Task: give the experimental result for SnS2 (layered dichalcogenide).
Answer: band gap 2.2 eV

Q: What band gap has been measured for GaAs (approximate)?
A: 1.5 eV.

Q: What band gap has been measured for GaN (F-43m, zinc blende, direct, approximate)?
A: 3.3 eV.

Q: What band gap has been measured for PbTe (conduction band minimum at L, 300 K)?
A: 0.3 eV.

Task: give the experimental result for SnO2 (film, polycrystalline TCO film).
Answer: band gap 3.6 eV

Q: What band gap has been measured for CsCl?
A: 8.3 eV.

Task: give the experimental result for AlAs (F-43m, sphalerite, indirect, minimum at X, 300 K).
Answer: band gap 2.2 eV

Q: What band gap has been measured for KCl (Fm-3m, rocksalt, direct, Γ15(3/2)-Γ1 interband threshold, optical absorption, 80 K)?
A: 8.6 eV.

Task: give the experimental result for GaAs (F-43m, zincblende, direct, 298 K).
Answer: band gap 1.4 eV

Q: What band gap has been measured for C (Fd-3m, diamond, low temperature)?
A: 5.5 eV.

Task: give the experimental result for Zn0.66Cd0.34Se0.93Te0.07 (film, low temperature, epitaxial layer, photocurrent spectra).
Answer: band gap 2.2 eV

Q: What band gap has been measured for Cu2O (approximate)?
A: 2.0 eV.